Laboratory data

[measured] GaAs (intrinsic, lattice mobility, 300 K): hole mobility = 400 cm²/(V s)
[measured] GaSb (F-43m, zincblende, high-purity, 300 K): hole mobility = 1000 cm²/(V s)
[measured] PbSe (Fm-3m, NaCl type, 300 K): hole mobility = 600 cm²/(V s)
[measured] CdS (approximate mean over crystals, drift, 298 K): hole mobility = 15 cm²/(V s)
[measured] ZnTe (film, 1.7e+18 carriers per cm³, zincblende, polycrystalline, 2 at.% Cu, annealed 400 C, Hall, 298 K): hole mobility = 13 cm²/(V s)
[measured] InP (guide value, pure material, 300 K): hole mobility = 150 cm²/(V s)
[measured] Ge (very pure material, drift, 300 K): hole mobility = 1900 cm²/(V s)
[measured] ZnSe (F-43m, zincblende): hole mobility = 110 cm²/(V s)
[measured] Ge (purest material available, drift, 300 K): hole mobility = 1900 cm²/(V s)
[measured] ZnCr2Se4 (Fd-3m, 3.3e+15 carriers per cm³, spinel, doped with 0.4 at% In, not annealed, Hall, 298 K): hole mobility = 1 cm²/(V s)
[measured] HgBr0.5I1.5 (orthorhombic): hole mobility = 0.01 cm²/(V s)
[measured] C (diamond, p-type layer, approximate value, Hall): hole mobility = 2000 cm²/(V s)
[measured] C (Fd-3m, diamond, light doping, 1e14 cm-3, 298 K): hole mobility = 1800 cm²/(V s)
[measured] Sn (Fd-3m, α, peak value, 25 K): hole mobility = 25800 cm²/(V s)
[measured] WSe2 (1e+17 carriers per cm³, p-type, as-grown): hole mobility = 200 cm²/(V s)
[measured] GaN (3.8e+16 carriers per cm³, p-type, Mg-doped (7-8e18 cm-3), basic ammonothermal, annealed in N2 at 1100 C, 298 K): hole mobility = 6 cm²/(V s)
[measured] CdS (typical bulk value, 298 K): hole mobility = 15 cm²/(V s)
[measured] Ga2O3 (β, 300 K): hole mobility = 0.2 cm²/(V s)
[measured] Sb2Te3 (R-3m, trigonal): hole mobility = 400 cm²/(V s)
[measured] AlAs (F-43m, zincblende, typical moderately doped material, 300 K): hole mobility = 180 cm²/(V s)
[measured] Bi2Te3 (2.1e+19 carriers per cm³, p-type, undoped, grown from melt with 60.02 mol% Te, 298 K): hole mobility = 204 cm²/(V s)
[measured] SiC (P63mc, 6H, 300 K): hole mobility = 55 cm²/(V s)
[measured] ZnSe (300 K): hole mobility = 30 cm²/(V s)
[measured] RhSb3 (Im-3, skutterudite, approximate value, 298 K): hole mobility = 7000 cm²/(V s)